Experimental results

Ga2O3 (R-3c, film, α, corundum, n-type, Si-doped, heteroepitaxial film, dislocation-limited, Hall) by measurement -> electron mobility 31.5 cm²/(V s)
Hg0.79Cd0.21Te (film, 2.5e+14 carriers per cm³, n-type MBE layer, bulk electrons separated from interface electrons, Hall, 70 K) by measurement -> electron mobility 152000 cm²/(V s)
CdS (lightly doped, 300 K) by measurement -> electron mobility 340 cm²/(V s)
ZnO (maximum versus temperature, as-grown Bridgman melt-grown, Hall, 100 to 120 K) by measurement -> electron mobility 337 cm²/(V s)